Experimental results

composition	work function (measured) [eV]
Au (value at 0 K)	4.9
Rb (polycrystal, averaged literature data)	2.16
Co (film, evaporated on cleaved Si in ultrahigh vacuum)	4.97
Sn (film, deposited at 77 K, unannealed)	4.33
LaB6	2.14
K (298 K)	2.28
BaB6	3.5
Cu ((100) face)	4.58
Mg (film, film on glass)	3.61
Sn (β-Sn (white), thermal work function)	4.11
Eu	2.55
W ((112) face)	4.5
C (monolayer, graphene, quasi-free-standing monolayer on SiC, hydrogen-intercalated)	4.79
Ta (average of many determinations)	4.1
Ga	4.1
Mo (Im-3m, (111) face, bcc)	4.18
Re	5.12
Cd (average value)	4.1
Si ((111) face, clean surface, not degenerately doped, Fermi level pinned)	4.85
U	3.62
Sn (tetragonal)	4.42
Sc (polycrystal, preferred literature value)	3.5